Forbidden gap
- barium tetratitanate: 3.7 eV
- La3InO: 0 eV